Reported measurements

Task: give the experimental result for KMgCl3.
Answer: melting point 753 K

Q: What melting point has been measured for SrCl2 (Fm-3m, fluorite)?
A: 1145 K.

Task: give the experimental result for Mg(NO3)2(H2O)6.
Answer: melting point 363 K

Task: give the experimental result for FeO (cubic).
Answer: melting point 1633 K